Experimental results

Measurements on Si (donor, ground state 1s(A1), for P) yield a defect level below the conduction band of 45 meV.

By experiment, one obtains for Si (double donor, interstitial, singly ionised Mg+, for Mg) a defect level below the conduction band of 256 meV.

By experiment, one obtains for GaAs (F-43m, zincblende, donor, Ga site, 1s ground state, for Ge) a defect level below the conduction band of 5.9 meV.

Measurements on Si (donor, thermal ionisation energy, for Mg) yield a defect level below the conduction band of 108 meV.

Measurements on GaAs (donor, bulk, approximate, for Si) yield a defect level below the conduction band of 5.8 meV.

By experiment, one obtains for Si (donor, valley-orbit split 1s(T2) state, not ground state, for As) a defect level below the conduction band of 33 meV.

Measurements on GaN (film, donor, approximate activation energy, for Si) yield a defect level below the conduction band of 33 meV.

By experiment, one obtains for AlN (wurtzite, shallow donor, Al site, for Si) a defect level below the conduction band of 64 meV.

By experiment, one obtains for Si (double donor, +/2+, for thermal donor C) a defect level below the conduction band of 144 meV.